| compound | linear thermal expansion coefficient [10⁻⁶/K], lab-measured |
|---|---|
| SiO2 (amorphous, mean, 293 to 973 K) | 0.5 |
| MgO (293 to 773 K) | 12.4 |
| La0.2Sr0.8V0.9Nb0.1O3 (oxygen-nonstoichiometric (3-delta), in 10% H2-N2, 373 to 1273 K) | 14.9 |
| InP (semi-insulating) | 4.8 |
| SiC (293 K) | 2.77 |
| Cu (sheet glued on graphite, 298 to 403 K) | 20.5 |
| Os (along a, 293 K) | 4 |
| LiB3O5 (along c, 973 K) | -10.6 |
| Ti3GeC2 (312 MAX phase, along a) | 8.5 |
| Zn3P2 (300 K) | 8.33 |
| SrO (cubic, 293 to 923 K) | 13.5 |
| W (polycrystal, commercial wire) | 4.5 |
| SiO2 (amorphous, approximate mean value) | 0.5 |
| TiO2 (273 to 773 K) | 8.19 |
| YB6 (true coefficient, from linear fit in T over 273-973 K, 473 K) | 6.76 |
| Ir (1500 K) | 9.4 |